Si (for Pt, 1423 K) | measured | solid solubility 1e+17 per cm³
Si (compared with N solubility at melting point, for O) | measured | solid solubility 2.8e+18 per cm³
Si (maximum, for Co, 1598 K) | measured | solid solubility 2.3e+16 per cm³
Si (for Fe, 1273 K) | measured | solid solubility 4e+14 per cm³
GaAs (melt-grown, for Pb) | measured | solid solubility 4e+18 per cm³
InAs (maximum, for Tl, 1023 K) | measured | solid solubility 5e+20 per cm³
InP (maximum, for Cd, 1073 K) | measured | solid solubility 6.8e+19 per cm³
Si (intrinsic at diffusion temperature, for Fe, 1473 K) | measured | solid solubility 1.5e+16 per cm³